Laboratory data

Q: What bulk modulus has been measured for Ag (from single-crystal elastic constants, 298 K)?
A: 103.6 GPa.

Task: give the experimental result for MgBaF4 (orthorhombic, adiabatic, Hill average of measured single-crystal constants, 293 K).
Answer: bulk modulus 60.65 GPa

Task: give the experimental result for MnF2 (isothermal, pressure derivative assumed 4).
Answer: bulk modulus 94 GPa

Q: What bulk modulus has been measured for RhSb3 (powder, Birch fit below 10 GPa, pressure derivative fixed at 6, 298 K)?
A: 95 GPa.

Task: give the experimental result for Al (675 K).
Answer: bulk modulus 68.3 GPa

Task: give the experimental result for Co.
Answer: bulk modulus 199 GPa

Task: give the experimental result for Ca5In2Sb6.
Answer: bulk modulus 38.2 GPa

Task: give the experimental result for Mg2SiO4 (beta).
Answer: bulk modulus 174 GPa

Q: What bulk modulus has been measured for Pb (polycrystal, approximate value)?
A: 46 GPa.

Q: What bulk modulus has been measured for Ge (Fd-3m, diamond, 0 K)?
A: 74.9 GPa.

Q: What bulk modulus has been measured for Al (typical value)?
A: 70 GPa.

Task: give the experimental result for FeS (Pnma, MnP type, high-pressure phase, fitted to 3.6-6.4 GPa data, 298 K).
Answer: bulk modulus 35 GPa

Q: What bulk modulus has been measured for Fe3O4 (Fd-3m, magnetite, isothermal, K' = 5.1)?
A: 180 GPa.

Task: give the experimental result for CaMgSi2O6 (diopside).
Answer: bulk modulus 113 GPa

Q: What bulk modulus has been measured for CdSe?
A: 53.2 GPa.

Task: give the experimental result for Ni (polycrystal, fcc).
Answer: bulk modulus 176 GPa

Task: give the experimental result for SnO2 (P42/mnm, cassiterite (rutile structure), adiabatic, 298 K).
Answer: bulk modulus 212.3 GPa

Q: What bulk modulus has been measured for Si (Fd-3m, diamond)?
A: 97.88 GPa.

Task: give the experimental result for ThSb (8-coordinate, high-pressure phase).
Answer: bulk modulus 99 GPa

Q: What bulk modulus has been measured for CsBr (Pm-3m, CsCl structure)?
A: 14.34 GPa.

Task: give the experimental result for FeS (troilite, isothermal).
Answer: bulk modulus 82 GPa

Task: give the experimental result for Mo (isothermal, 298 K).
Answer: bulk modulus 272.5 GPa

Task: give the experimental result for Ti3AlC2.
Answer: bulk modulus 156 GPa

Task: give the experimental result for Mg2Sn (Fm-3m, Voigt average from measured stiffnesses).
Answer: bulk modulus 41.3 GPa